Experimental results

formula	static permittivity (measured)
BaTi2O5 (ceramic, at 10 GHz)	42
InSb (cubic -43m, unclamped (constant stress))	18
Bi4V2O11 (ceramic, combustion-synthesised)	63
SiO2 (amorphous, film, sputtered)	4
TiO2 (ceramic, at microwave frequency)	104
AlN (ceramic, commercial substrate, at MHz frequency)	8.8
Na0.8Sr0.2Nb0.8Ti0.2O3 (ceramic)	1450
Sm2BaZnO5 (ceramic, microwave frequency (GHz))	18
ZrO2 (film, grown by atomic layer deposition)	20
ZrSiO4 (ceramic, zircon, at 1 MHz)	7.8
BaTiO3 (orthorhombic, approximate, below 1e8 Hz, 213 to 268 K)	800
LiNbO3 (along c, 298 K)	30
Na0.5K0.5NbO3 (ceramic)	606
Be3Al2Si6O18 (beryl, along c)	5.8
ZrSiO4 (I41/amd, zircon, in the basal plane)	13
LiNbO3 (clamped, along Y+163° cut normal)	43
RbI (low temperature)	4.5
BaTiO3 (constant stress, [111]-poled multidomain, 8 um domains, along [111], 298 K)	2240
KCl	4.8
Ta2O5 (film, LPCVD film, 10-50 nm)	21
SiO	5
TiO2 (film)	95
BaTi4O9 (ceramic, microwave frequency, co-precipitated, sintered 1300 C)	38
Ba4Nd8.3333HoTi18O54 (ceramic, at microwave frequency)	79
Li2GeO3 (along c)	12
KCl (sylvite, at 75 cm wavelength)	4.8
Si	12
LiTaO3 (constant stress, along a)	51
LiNbO3 (clamped, along c)	29
CaLa4Ti4O15 (ceramic, at 7.8 GHz)	44
BeO (100% pure, at 1 MHz)	7.1
BeO (at 100 kHz, 293 K)	6.3